| composition | unit cell, experimental |
|---|---|
| Rb2OsCl6 | a = 9.95 Å |
| Bi4Ti3O12 (Aurivillius, B2cb) | a = 5.443 Å |
| Ag2In2SiS6 (monoclinic) | a = 12.148 Å |
| GdFe3H3.1 | a = 5.387 Å, c = 27.01 Å |